{"formula": "Ho3Al2 (metamagnetic below 11 K)", "source": "experimental", "Curie temperature [K]": 33}
{"formula": "Gd", "source": "experimental", "Curie temperature [K]": 298}
{"formula": "GdNi2 (listed as T_C or temperature of peak magnetocaloric effect)", "source": "experimental", "Curie temperature [K]": 72}
{"formula": "FeSi0.5Ge0.5 (P213, polycrystal, cubic FeSi type, rough estimate from susceptibility)", "source": "experimental", "Curie temperature [K]": 50}
{"formula": "Ni50Mn35.5In14.5 (Fm-3m, polycrystal, L2_1 austenite, as-spun ribbon)", "source": "experimental", "Curie temperature [K]": 285}
{"formula": "Ni0.83Fe0.17", "source": "experimental", "Curie temperature [K]": 805}
{"formula": "Fe0.028Pd0.972 (hydrogen-free)", "source": "experimental", "Curie temperature [K]": 95}
{"formula": "La0.7Sr0.3Mn0.98Ni0.02O3", "source": "experimental", "Curie temperature [K]": 350}
{"formula": "Ni3Pt (cubic, ordered state)", "source": "experimental", "Curie temperature [K]": 288}
{"formula": "Cr0.75CuRh1.25Se4 (spinel)", "source": "experimental", "Curie temperature [K]": 190}
{"formula": "Pr0.8Eu0.2Co2P2 (I4/mmm, ThCr2Si2 type)", "source": "experimental", "Curie temperature [K]": 282}
{"formula": "EuRu4Sb12 (filled skutterudite)", "source": "experimental", "Curie temperature [K]": 4}
{"formula": "CoRh0.35Cr1.65S4", "source": "experimental", "Curie temperature [K]": 200}
{"formula": "MnCoAs", "source": "experimental", "Curie temperature [K]": 350}
{"formula": "Tb0.8Dy0.2Al2 (in a field of 19 kOe)", "source": "experimental", "Curie temperature [K]": 109}
{"formula": "Ni (polycrystal, coarse-grained)", "source": "experimental", "Curie temperature [K]": 631}
{"formula": "Gd", "source": "experimental", "Curie temperature [K]": 292.15}
{"formula": "MnSi (P213, film, B20, polycrystalline film on Si(100), MnSi1.7 parasitic phase present, approximate)", "source": "experimental", "Curie temperature [K]": 43}
{"formula": "CrAlGe (Fddd, polycrystal, TiSi2 type)", "source": "experimental", "Curie temperature [K]": 80}
{"formula": "Fe3O4", "source": "experimental", "Curie temperature [K]": 850}
{"formula": "Eu0.45Ca0.55O", "source": "experimental", "Curie temperature [K]": 44}
{"formula": "La0.7Sr0.3Mn0.9Co0.1O3 (R-3c)", "source": "experimental", "Curie temperature [K]": 324}
{"formula": "Mn50Ni40In10 (Fm-3m, polycrystal, L2_1 austenite, austenite phase, melt-spun ribbon, nominal composition)", "source": "experimental", "Curie temperature [K]": 330}
{"formula": "La0.7Ca0.15Sr0.15Mn0.9Ga0.1O3 (R-3c, polycrystal, rhombohedral perovskite, in 0.05 T)", "source": "experimental", "Curie temperature [K]": 244.5}